As measured, Cu2ZnGeS4 (orthorhombic) is found to have a unit cell of a = 7.506 Å. As measured, SmCl3(H2O)6 (monoclinic) is found to have a unit cell of a = 7.964 Å, b = 6.554 Å, c = 9.673 Å. Mo3Si (cubic) was studied experimentally, and its unit cell equals a = 4.89 Å. As measured, CdO (face-centred cubic) is found to have a unit cell of a = 4.689 Å. As measured, Ag2S (Pn-3m, high-temperature argentite) is found to have a unit cell of a = 4.88 Å. As measured, CuSnCrS4 (cubic) is found to have a unit cell of a = 10.175 Å. As measured, ZnFe2(AsO4)2(OH)2(H2O)4 (ojuelaite) is found to have a unit cell of a = 10.247 Å, b = 9.665 Å, c = 5.569 Å. As measured, LaAlO3 (Pm-3m, perovskite) is found to have a unit cell of a = 3.778 Å. Cr3C2 (orthorhombic) was studied experimentally, and its unit cell equals a = 11.46 Å, b = 5.52 Å, c = 2.81 Å. BaCd(PO3)4 was studied experimentally, and its unit cell equals a = 14.94 Å, b = 9.192 Å, c = 7.219 Å. As measured, Ca2ZnSi2O7 (P-421m, melilite, 298 K) is found to have a unit cell of a = 7.87 Å, c = 5.01 Å. As measured, InFe2O4 (R-3m, (1,1)-type) is found to have a unit cell of c = 26.2 Å. Fe65Al30B5 (Fm-3m, D0_3, 300 K) was studied experimentally, and its unit cell equals a = 5.772 Å. As measured, InPO4(H2O) (triclinic) is found to have a unit cell of a = 5.434 Å, b = 5.551 Å, c = 6.545 Å. Ca10(PO4)6(CO3)(H2O) (carbonate-apatite) was studied experimentally, and its unit cell equals a = 9.43 Å, c = 6.89 Å. As measured, LiInSe2 (orthorhombic) is found to have a unit cell of a = 7.192 Å, b = 8.412 Å, c = 6.793 Å.